composition & method & bond length [Å] \\
\hline
LiNH2BH3 (Pbca, powder, for Li-N, 298 K) & experiment & 1.98 \\
Yb (Im-3m, β, bcc (W type), phase stable above 1005 K, for Yb-Yb) & experiment & 3.85 \\